Measured properties

| compound | piezoelectric coefficient d33 [pC/N], experimental |
|---|---|
| ZnO (film) | 8 |
| K0.48Na0.52NbO3 | 160 |
| Bi0.5Na0.5TiO3 (R3c, ceramic, rhombohedral perovskite, hot-pressed, poled) | 93 |
| Na0.5K0.5NbO3 (ceramic, hot pressed or spark plasma sintered, highest value) | 160 |
| BaTi0.89Sn0.11O3 (approximate) | 1120 |
| (K0.5Na0.5NbO3)0.95(SrTiO3)0.05 (ceramic) | 195 |
| Bi0.48Na0.48Ba0.04Ti0.96Zr0.04O3 (ceramic, pseudocubic perovskite, poled ceramic, static) | 112 |
| LiNbO3 (trigonal, 3m) | 6 |